Task: give the experimental result for Lu (enthalpy of atomisation at 298 K, 298 K).
Answer: cohesive energy 427 kJ/mol

Task: give the experimental result for Yb (Fm-3m, fcc).
Answer: cohesive energy 150.72 kJ/mol

Q: What cohesive energy has been measured for Fe (Im-3m, bcc)?
A: 416 kJ/mol.

Q: What cohesive energy has been measured for Mo (standard enthalpy of atomization, 298 K)?
A: 658 kJ/mol.

Q: What cohesive energy has been measured for Al (Fm-3m, fcc, standard enthalpy of atomization, 298 K)?
A: 330 kJ/mol.

Q: What cohesive energy has been measured for As (atomisation enthalpy at 298 K, 298 K)?
A: 289 kJ/mol.

Task: give the experimental result for Zr (enthalpy of atomization to monatomic gas at 298 K, 298 K).
Answer: cohesive energy 600 kJ/mol

Task: give the experimental result for NaOH (298 K).
Answer: cohesive energy 999.75 kJ/mol

Q: What cohesive energy has been measured for Nd (enthalpy of sublimation at 298 K, 298 K)?
A: 326.9 kJ/mol.

Task: give the experimental result for Cs (Im-3m, bcc, sublimation enthalpy at 298 K, 298 K).
Answer: cohesive energy 76.5 kJ/mol

Q: What cohesive energy has been measured for Ta (Im-3m, bcc, sublimation enthalpy, 298 K)?
A: 778.6 kJ/mol.

Task: give the experimental result for K.
Answer: cohesive energy 91 kJ/mol

Task: give the experimental result for Ni (standard atomisation enthalpy).
Answer: cohesive energy 431 kJ/mol

Q: What cohesive energy has been measured for W (atomisation enthalpy at 298 K, 298 K)?
A: 850 kJ/mol.

Task: give the experimental result for Ta (standard enthalpy of atomisation from the element's standard state, not 0 K energy).
Answer: cohesive energy 783 kJ/mol

Q: What cohesive energy has been measured for La (atomisation enthalpy at 25 C, 298 K)?
A: 431 kJ/mol.

Q: What cohesive energy has been measured for B (standard sublimation enthalpy, 298 K)?
A: 565 kJ/mol.

Q: What cohesive energy has been measured for Eu (enthalpy of atomisation at 298 K, 298 K)?
A: 175 kJ/mol.

Q: What cohesive energy has been measured for Rb (enthalpy of sublimation)?
A: 80.9 kJ/mol.

Q: What cohesive energy has been measured for LiOH (standard enthalpy of atomisation at 298 K, 298 K)?
A: 1111.1 kJ/mol.

Task: give the experimental result for V (enthalpy of atomization at 25 C, 298 K).
Answer: cohesive energy 502 kJ/mol

Task: give the experimental result for Cd (enthalpy of atomisation at 298.15 K, 298.15 K).
Answer: cohesive energy 112 kJ/mol

Task: give the experimental result for Dy (enthalpy of atomization at room temperature, 298 K).
Answer: cohesive energy 291 kJ/mol

Q: What cohesive energy has been measured for Mg (molar sublimation enthalpy)?
A: 146.5 kJ/mol.